| formula | heat capacity [J/(mol K)], experimental |
|---|---|
| Hf (mean over 0-100 C, 273 to 373 K) | 26.2 |
| Sn (tetragonal, 293 K) | 27.1 |
| MnSO4(H2O)5 (triclinic, mean over range, 285 to 295 K) | 340 |
| CsI (Pm-3m, bcc, 298 K) | 52.8 |